Reported measurements

As measured, W (bcc, 293 K) is found to have a resistivity of 5.28 μΩ cm.

As measured, Ba (295 K) is found to have a resistivity of 39.1 μΩ cm.